Laboratory data

| composition | refractive index, measured |
|---|---|
| LiInSe2 (at 500 nm, as-grown crystal, n_X, least principal value) | 2.5228 |
| KMg3AlSi3O10F2 (at 589 nm, fluorphlogopite, synthetic, middle principal value) | 1.548 |
| ErBO3 (at 589 nm, greatest principal value) | 1.825 |
| LiIO3 (along c) | 1.72 |
| NaAl(SO4)2(H2O)6 (at 589 nm, tamarugite, Tierra Amarilla sample, least principal value) | 1.49 |
| Fe2Si2O6 (at 589 nm, clinoferrosilite, least principal value) | 1.762 |
| Tl2Cu(SO4)2(H2O)6 (at 589 nm, Tutton's salt, least principal value) | 1.5996 |
| CuGaS2 (at 2000 nm, in the basal plane) | 2.5051 |